| composition | bulk modulus [GPa], measured |
|---|---|
| Cu0.706Zn0.294 (polycrystal, 70-30 brass, nominal composition) | 108 |
| ZnSe (cubic, from single-crystal elastic constants at constant E, 298 K) | 59.5 |
| ZrSiO4 (I41/amd, zircon, assumed K' of 6.5; data considered anomalous, 298 K) | 227 |
| CaO (6-coordinate) | 116 |
| PbTiO3 (powder, tetragonal perovskite (I), Birch-Murnaghan fit with K0' fixed at 4, 298 K) | 82.4 |
| FeS2 (Pa-3, pyrite, derived from single-crystal elastic constants, 298 K) | 147.9 |
| Fe2O3 (R-3c, hematite, adiabatic, sample density 5.007 g/cm3) | 195.2 |
| MgCu2 (adiabatic, from single-crystal elastic constants, 300 K) | 88 |